Laboratory data

formula	elastic constant C12 (measured) [GPa]
ZnO (zincite, constant electric field, 298 K)	118
Al (180 K)	61
CsCl (Pm-3m, CsCl structure, adiabatic, 298 K)	9.2
K2Pt(CN)4Br0.3(H2O)3 (zero sound, protonated, tetragonal, 290 K)	9.6